Values from experiment

When CuSe (klockmannite, red light, polished section, along c) is measured, the reflectance is 24 %.
Researchers measured PbBi4S7 (bonchevite, visible) and found that its reflectance is 46.6 %.
Researchers measured Pt (at 700 nm) and found that its reflectance is 68 %.
Researchers measured Ag3Sb (Pmm2, at 580 nm, dyscrasite, R1, minimum for polarised light) and found that its reflectance is 59.8 %.
Researchers measured Pd8As3 (at 589 nm, stillwaterite, R2, polished section) and found that its reflectance is 53.7 %.
When Na8(AlSiO4)6Cl2 (at 16000 nm, sodalite) is measured, the reflectance is 7 %.
When Ag3AuSe2 (I4132, at 640 nm, fischesserite) is measured, the reflectance is 34 %.
Researchers measured Ag (at 400 nm, thick layer) and found that its reflectance is 87 %.
Researchers measured Ag3Pb6Sb11S24 (P21/c, at 580 nm, ramdohrite, R2, higher of two polarised values) and found that its reflectance is 40.2 %.
When SiO2 (at 589 nm, α-quartz) is measured, the reflectance is 4.6 %.
Researchers measured Ag (film, at 400 nm) and found that its reflectance is 94.8 %.
When FeAs2 (loellingite, approximate, visible light) is measured, the reflectance is 55 %.
Researchers measured Ag2S (at 650 nm, acanthite) and found that its reflectance is 33 %.
Researchers measured Pb9Sb22S42 (P63, at 700 nm, zinkenite, R1, lower of anisotropic pair) and found that its reflectance is 32.4 %.
Researchers measured Fe2O3 (at 540 nm, hematite, maximum) and found that its reflectance is 31 %.
Researchers measured PbS (galena, visible light) and found that its reflectance is 43.5 %.
Researchers measured Cu9Fe8S16 (I-43m, at 580 nm, talnakhite) and found that its reflectance is 41.7 %.
When Pb10Ag3Sb11S28 (Pnma, at 400 nm, owyheeite, R2, higher of two polarisations) is measured, the reflectance is 46 %.
Researchers measured Pt (at 470 nm, native platinum, cubic) and found that its reflectance is 66.4 %.
When Be (at 400 nm, polished surface, 293 K) is measured, the reflectance is 47.5 %.
Researchers measured FeS2 (marcasite, green light, mean over orientations) and found that its reflectance is 52 %.
Researchers measured PtSn (P63/mmc, at 700 nm, niggliite, R2, higher of two polarisations, natural mineral) and found that its reflectance is 66.7 %.
Researchers measured Al (film, at 400 nm, evaporated in ultrahigh vacuum, unoxidized, 298 K) and found that its reflectance is 91.94 %.
When Co (at 400 nm, polished surface, 293 K) is measured, the reflectance is 53 %.
Researchers measured Fe (at 10000 nm, band 9-11 um, 298 K) and found that its reflectance is 93.8 %.
Researchers measured Co2CuS4 (carrollite, visible light) and found that its reflectance is 43 %.
When InAs (at 206.6 nm) is measured, the reflectance is 44.8 %.
Researchers measured ZnS (F-43m, at 650 nm, sphalerite) and found that its reflectance is 16.1 %.
When GaAs (at 248 nm) is measured, the reflectance is 67 %.
Researchers measured Sn (I41/amd, at 640 nm, tetragonal, R1, higher of two polarisations) and found that its reflectance is 86.7 %.
Researchers measured NaAlSiO4 (at 10000 nm, nepheline) and found that its reflectance is 49 %.
When FeAs2 (at 1000 nm, löllingite, in air, unpolarised, mean over grains, natural mineral) is measured, the reflectance is 50.1 %.